Experimental results

As measured, (NH4)6Mo7O24(H2O)4 (mean, Mo to terminal O, for Mo-O) is found to have a bond length of 1.728 Å.